| Material | Forbidden gap (eV) |
|---|---|
| RhSe3 | 0.7 |
| BaHgSnSe4 | 1.98 |
| Tl4GeSe4 | 1.6 |
| Hg3Se2Br2 | 2.22 |